When CuGaSe2 (at 1600 nm, in the basal plane, 298 K) is measured, the refractive index is 2.7587.
Researchers measured Mg3Mn3B2O10 (P21/m, at 589 nm, pinakiolite, least principal value) and found that its refractive index is 1.908.
When K2H2P2O6(H2O)3 (at 589 nm, orthorhombic, least principal value) is measured, the refractive index is 1.4768.
When NaB3O5(H2O)2 (at 589 nm, ameghinite, least principal value) is measured, the refractive index is 1.429.
Researchers measured Y3Al5O12 (Ia-3d, at 1060 nm, garnet) and found that its refractive index is 1.822.
Researchers measured BaTiSi3O9 (at 589 nm, benitoite, single value listed) and found that its refractive index is 1.756.
When TlCl (at 18519 nm) is measured, the refractive index is 2.06.
When LiInS2 (at 650 nm, along b) is measured, the refractive index is 2.1841.